Sn (polycrystal, average high-angle boundaries, 496 K) | experimental | grain-boundary energy 0.164 J/m²
Cu (general grain boundary, not twin) | experimental | grain-boundary energy 0.625 J/m²
Pt (disordered grain boundary) | experimental | grain-boundary energy 1 J/m²
Al (polycrystal, average boundary, total energy not free energy) | experimental | grain-boundary energy 0.625 J/m²